Reported measurements

## BaHgSnSe4 (orthorhombic, congruent)
Measured results
melting point: 712 °C

## Al2O3 (α)
Measured results
melting point: 2043 °C

## CdPr2Se4 (I-43d, Th3P4 type, congruent)
Measured results
melting point: 1427 °C

## PbSe
Measured results
melting point: 1076 °C

## Rb3UF7 (congruent)
Measured results
melting point: 995 °C

## Ta
Measured results
melting point: 3027 °C

## VC
Measured results
melting point: 2730 °C

## Ba(OH)2(H2O)8
Measured results
melting point: 78 °C

## Pb4SiO6 (α)
Measured results
melting point: 725 °C

## FeCrO3
Measured results
melting point: 1700 °C

## Ca
Measured results
melting point: 853 °C

## Al (A5L conductor grade)
Measured results
melting point: 658 °C

## LaSi2
Measured results
melting point: 1525 °C

## Ti2O3
Measured results
melting point: 1830 °C

## SmB66 (cubic)
Measured results
melting point: 2150 °C

## RhSb3 (incongruent (peritectic))
Measured results
melting point: 900 °C

## Os
Measured results
melting point: 3049 °C

## Fe4Be3(SiO4)3S (danalite)
Measured results
melting point: 1274 °C

## Ni3S2
Measured results
melting point: 787 °C

## TiF4
Measured results
melting point: 377 °C

## Li2ZrO3
Measured results
melting point: 1610 °C

## K2(OH)(NO3) (congruent)
Measured results
melting point: 236.5 °C

## Nd(NO3)3(H2O)6 (α)
Measured results
melting point: 67.5 °C

## SrCl2 (Fm-3m, CaF2 type)
Measured results
melting point: 875 °C

## SiC (incongruent (peritectic))
Measured results
melting point: 2827 °C

## FeCl3 (molysite)
Measured results
melting point: 306 °C

## Ca
Measured results
melting point: 845 °C

## EuCl3
Measured results
melting point: 626 °C

## Ce2O2S
Measured results
melting point: 1950 °C

## NaBr
Measured results
melting point: 747 °C

## ReOCl4 (another report gives about 4 C lower)
Measured results
melting point: 34 °C

## Sm
Measured results
melting point: 1073 °C